Values from experiment

Si3N4 (ceramic) | measured | linear thermal expansion coefficient 3.06 10⁻⁶/K
SiC | measured | linear thermal expansion coefficient 3.3 10⁻⁶/K
HfB2 (P6/mmm, AlB2 type) | measured | linear thermal expansion coefficient 5.7 10⁻⁶/K
Ir (500 K) | measured | linear thermal expansion coefficient 7.5 10⁻⁶/K
CoNiAs6 (skutterudite, 298 K) | measured | linear thermal expansion coefficient 8.9 10⁻⁶/K
BeAl2O4 (alexandrite, Cr3+-doped laser crystal, along c) | measured | linear thermal expansion coefficient 7 10⁻⁶/K
Fe (α, 293 to 973 K) | measured | linear thermal expansion coefficient 14.79 10⁻⁶/K
Al2O3 (ceramic, 800 K) | measured | linear thermal expansion coefficient 8.5 10⁻⁶/K
U (alpha, along a, 273 to 923 K) | measured | linear thermal expansion coefficient 36.5 10⁻⁶/K
SiC (diamond type, 300 K) | measured | linear thermal expansion coefficient 2.9 10⁻⁶/K
SiO2 (quartz, in the basal plane, 85 K) | measured | linear thermal expansion coefficient 6.4 10⁻⁶/K
Be (298 to 1273 K) | measured | linear thermal expansion coefficient 18.4 10⁻⁶/K
CaZr4P6O24 (mean linear, anisotropic compound, 298 to 773 K) | measured | linear thermal expansion coefficient -0.16 10⁻⁶/K
Ca12Mg6Fe2Al2Si24O72 (augite, natural mineral, from principal values, along c, 298 K) | measured | linear thermal expansion coefficient 5.64 10⁻⁶/K
SiC (ceramic, sintered, mean over range, 300 to 1260 K) | measured | linear thermal expansion coefficient 4.6 10⁻⁶/K
Pr5Si3 (293 to 773 K) | measured | linear thermal expansion coefficient 12.3 10⁻⁶/K